## Te3O3(PO4)2 (298 K)
Experimental results
standard entropy: 329.3 J/(mol K)

## SbCl3 (298 K)
Experimental results
standard entropy: 183.3 J/(mol K)

## Sr(IO3)2 (triclinic)
Experimental results
standard entropy: 243 J/(mol K)

## MgCl2 (298 K)
Experimental results
standard entropy: 89.54 J/(mol K)

## CaCO3 (aragonite, 298 K)
Experimental results
standard entropy: 89.5 J/(mol K)

## HfO2 (298.15 K)
Experimental results
standard entropy: 59.27 J/(mol K)

## Pr (P63/mmc, α, double close-packed hexagonal, 298 K)
Experimental results
standard entropy: 73.93 J/(mol K)

## ZnO (P63mc, zincite, 298 K)
Experimental results
standard entropy: 43.64 J/(mol K)